Laboratory data

[measured] Cu (fcc): shear modulus = 44.82 GPa
[measured] SiO2 (amorphous, 298 K): shear modulus = 31.26 GPa
[measured] Fe2SiO4 (isotropic average, 300 K): shear modulus = 51 GPa
[measured] Fe (Im-3m, α): shear modulus = 80.65 GPa
[measured] Si (Gyz and Gxz, (100) wafer axes, 298 K): shear modulus = 79.6 GPa
[measured] FeS2 (Pa-3, pyrite, torsion about the axis, along [100]): shear modulus = 105.4 GPa
[measured] Co (P63/mmc, ε, hcp): shear modulus = 77.3 GPa
[measured] ZnS (F-43m, sphalerite): shear modulus = 32.3 GPa
[measured] W: shear modulus = 151.6 GPa
[measured] Mg1.826Fe0.162SiO4 (olivine, isotropic average, 298 K): shear modulus = 78.7 GPa
[measured] Si (apparently single-crystal C44, not polycrystal average): shear modulus = 79 GPa
[measured] Al2O3 (ceramic, spark plasma sintered, about 99% dense): shear modulus = 153 GPa
[measured] NbC: shear modulus = 217 GPa
[measured] Cd (0 K): shear modulus = 25 GPa